Values from experiment

CaAl2(OH)2Si2O7(H2O) (lawsonite) by measurement -> unit cell c = 5.8 Å
BiNa (P4/mmm, L1_0) by measurement -> unit cell a = 3.46 Å, c = 4.8 Å
NpNi2Si2 (I4/mmm, ThCr2Si2 type) by measurement -> unit cell a = 3.935 Å, c = 9.466 Å
Pb10(PO4)6Cl2 (P63/m, apatite) by measurement -> unit cell a = 9.998 Å
Eu1.2Mo6Se8 (ceramic, Chevrel phase) by measurement -> unit cell a = 9.48 Å, c = 12.01 Å
Cd4SiSe6 (monoclinic) by measurement -> unit cell a = 12.845 Å, b = 7.36 Å, c = 12.834 Å
SiC (51R(1), hexagonal axes) by measurement -> unit cell a = 3.073 Å
HoNi9In2 (P4/mbm, YNi9In2 type) by measurement -> unit cell a = 8.197 Å, c = 4.81 Å
Cs (cI2, 298 K) by measurement -> unit cell a = 6.141 Å
Tl0.5Pb0.5Sr2CuO5 (P4/mmm, tetragonal) by measurement -> unit cell a = 3.736 Å, c = 9.022 Å
Cs3B13O21 (C2/c setting, 298 K) by measurement -> unit cell a = 23.064 Å, b = 13.367 Å, c = 24.464 Å
Sn (Fd-3m, α, gray (diamond structure), 298 K) by measurement -> unit cell a = 6.48 Å
NbAl3 (I4/mmm, D0_22 type, larger face-centred cell) by measurement -> unit cell a = 5.438 Å
Cd5(OH)8(NO3)2(H2O)2 (powder) by measurement -> unit cell a = 18.931 Å, b = 6.85 Å, c = 5.931 Å
PdSc (Pm-3m, CsCl type) by measurement -> unit cell a = 3.283 Å
AgCe3GeS7 (hexagonal, along c) by measurement -> unit cell c = 5.85 Å
Cd(OH)Cl (P63mc, Cd(OH)Cl type (C27)) by measurement -> unit cell c = 10.235 Å
ZnRh2O4 (Fd-3m, spinel) by measurement -> unit cell a = 8.52 Å
Ar (Fm-3m, α, fcc, solid below -189.35 C) by measurement -> unit cell a = 5.316 Å
RbInBP2O8(OH) (triclinic) by measurement -> unit cell a = 5.316 Å, b = 8.321 Å, c = 8.484 Å
Sc0.99Er0.01VO4 (I41/amd, powder) by measurement -> unit cell a = 6.784 Å, c = 6.135 Å
H2O (ice, tridymite type (C10), 273 K) by measurement -> unit cell a = 4.51 Å, c = 7.35 Å
ZnNH4PO4 (tridymite-like, hexagonal) by measurement -> unit cell a = 10.67 Å, c = 8.69 Å
FeRh0.96Pd0.04 (Pm-3m, film, CsCl type, out-of-plane, 100 nm polycrystalline film on PMN-PT, zero electric field, 298 K) by measurement -> unit cell c = 2.993 Å
VCo3 (VCo3 type, hP24) by measurement -> unit cell a = 5.032 Å, c = 12.27 Å
NaCu4As2 (R-3m, CaCu4P2 type) by measurement -> unit cell a = 4.1 Å, c = 23.893 Å
Nd1.32Sr0.41Ce0.27CuO3.92 (P4/nmm, T*-type) by measurement -> unit cell a = 3.856 Å, c = 12.485 Å
BaBi2Ta2O9 (I4/mmm, powder, layered perovskite) by measurement -> unit cell a = 3.954 Å, c = 25.487 Å
CuSb2Ti5 (I4/mcm, powder) by measurement -> unit cell a = 10.48 Å, c = 5.242 Å
NaMnPO4 (natrophilite) by measurement -> unit cell a = 10.52 Å, b = 6.32 Å, c = 4.97 Å
Hg0.9Mo0.1Ba2CuO4.2 (powder, 1201) by measurement -> unit cell a = 3.875 Å, c = 9.435 Å
Na5P3O10 (II) by measurement -> unit cell a = 16 Å, b = 5.24 Å, c = 11.25 Å